Values from experiment

SnO2 (3d5/2, for Sn) was studied experimentally, and its core-level binding energy equals 487 eV.
As measured, As (2p1/2, relative to valence band top, for As) is found to have a core-level binding energy of 1359.1 eV.
As measured, AlN (film, Al 2p, nitride component of partly oxidised film, for Al) is found to have a core-level binding energy of 74.7 eV.
As measured, SiO2 (amorphous, film, 2p, P-implanted oxide, annealed in N2 at 1100 C, for P) is found to have a core-level binding energy of 129.7 eV.
As measured, Si3N4 (1s, for N) is found to have a core-level binding energy of 397.4 eV.
As measured, Pt (4p3/2, for Pt) is found to have a core-level binding energy of 519.9 eV.
As measured, Se76Te20Sb4 (3d5/2, approximate, for Se) is found to have a core-level binding energy of 55 eV.
As measured, Ge (3d3/2, for Ge) is found to have a core-level binding energy of 29.9 eV.
As measured, FeP (Pnma, MnP type, 2p3/2, for P) is found to have a core-level binding energy of 129.5 eV.
PdO2 (film, 3d5/2, component in Pd-doped SnO2 film heat-treated at 120 C, for Pd) was studied experimentally, and its core-level binding energy equals 338 eV.
As measured, SnO2 (O 1s, for O) is found to have a core-level binding energy of 530.6 eV.
As measured, Fe3O4 (1s, for O) is found to have a core-level binding energy of 530 eV.
As measured, Mg (2p1/2, for Mg) is found to have a core-level binding energy of 49.5 eV.
As measured, Te (3d3/2, for Te) is found to have a core-level binding energy of 582 eV.
As measured, MgO (Mg 2p, for Mg) is found to have a core-level binding energy of 49.4 eV.
As measured, Yb (3s1/2, for Yb) is found to have a core-level binding energy of 2397 eV.